Values from experiment

Experiments find that Ag2Si2O5 has a unit cell of a = 6.53 Å, b = 15.68 Å, c = 4.97 Å.

Experiments find that Th0.533Pu0.467O2 (298 K) has a unit cell of a = 5.502 Å.

Experiments find that Pd3Pb2S2 (laflammeite, monoclinic, natural mineral) has a unit cell of a = 11.521 Å, b = 8.294 Å, c = 8.321 Å.

Experiment gives Cu31Sn8 (gamma brass type) a unit cell of a = 17.956 Å.

Experiment gives Na2RbC60 (Pa-3, primitive cubic, Pa-3) a unit cell of a = 14.091 Å.

Experiments find that CsPbCl3 (tetragonal perovskite) has a unit cell of a = 5.59 Å, c = 5.63 Å.

Experiment gives SmInO3 (orthorhombic perovskite) a unit cell of a = 5.589 Å, c = 5.886 Å.

Experiment gives Mg5Gd (F-43m, Cd45Sm11 type) a unit cell of a = 22.344 Å.

Experiments find that WC (P-6m2, WC type) has a unit cell of a = 2.907 Å, c = 2.836 Å.

Experiment gives SmFe4P12 (Im-3, filled skutterudite) a unit cell of a = 7.803 Å.

Experiment gives LaNi2 (Fd-3m, C15) a unit cell of a = 7.34 Å.

Experiment gives VSe (NiAs type) a unit cell of a = 3.59 Å.

Experiment gives Ti (Im-3m, bcc) a unit cell of a = 3.32 Å.

Experiments find that CrN has a unit cell of a = 4.135 Å.

Experiments find that NaCaAlF6(H2O) (pachnolite) has a unit cell of a = 12.117 Å, b = 10.414 Å, c = 15.68 Å.

Experiment gives AlCu3 (bcc-type, more or less ordered) a unit cell of a = 2.94 Å.

Experiments find that La3Ni2B2N2.9 (polycrystal, tetragonal, 80 K) has a unit cell of a = 3.711 Å, c = 20.511 Å.

Experiment gives Ge (298 K) a unit cell of a = 5.658 Å.

Experiment gives LiCoO2 (rhombohedral, hexagonal axes) a unit cell of a = 2.817 Å, c = 14.052 Å.

Experiments find that Er3Ni11Ge4 (P63/mmc, Sc3Ni11Si4 type) has a unit cell of a = 8.273 Å, c = 8.68 Å.

Experiments find that Cu0.26WO3 (orthorhombic tungsten bronze) has a unit cell of a = 3.88 Å, b = 3.73 Å, c = 7.74 Å.

Experiment gives Mn2.6Ga (I4/mmm, film, D0_22, on SrTiO3 (001)) a unit cell of c = 7.23 Å.

Experiments find that ZrTe2 (P-3m1, CdI2 type) has a unit cell of c = 6.63 Å.

Experiments find that Mn (P4132, A13, 293 K) has a unit cell of a = 6.3 Å.